Experimental results

[experimental] Rb2NaPdF6 (I4/mmm, tetragonal distorted elpasolite): unit cell = a = 5.99 Å, c = 8.76 Å
[experimental] Ti (Fm-3m, film, fcc, nanocrystalline, ECR plasma sputtered on glass): unit cell = a = 4.068 Å
[experimental] SiS2: unit cell = b = 5.6 Å
[experimental] Co0.07Fe2.93O4 (annealed, vacancy concentration 8e18 cm-3): unit cell = a = 8.394 Å
[experimental] FeSi2 (tetragonal): unit cell = a = 2.7 Å, c = 5.11 Å
[experimental] Th2Se3 (Sb2S3 type, Pnam setting): unit cell = a = 11.34 Å, b = 11.57 Å, c = 4.27 Å
[experimental] Ag3P3O9(H2O) (triclinic): unit cell = a = 7.78 Å, b = 9.24 Å, c = 7.78 Å
[experimental] AlN (F-43m, zincblende): unit cell = a = 4.373 Å
[experimental] MgFe2O4 (Fd-3m, spinel, slowly cooled): unit cell = a = 8.363 Å
[experimental] Ca4Mg(AsO3OH)2(AsO4)2(H2O)4 (irhtemite): unit cell = a = 16.73 Å, b = 9.48 Å, c = 10.84 Å
[experimental] Gd2Si2O7: unit cell = a = 6.624 Å, b = 6.679 Å, c = 12.132 Å
[experimental] Na8Al6Si6O24(CO3) (cancrinite, hexagonal, approximate value, synthetic, grown hydrothermally below 600 C): unit cell = a = 12.7 Å, c = 5.2 Å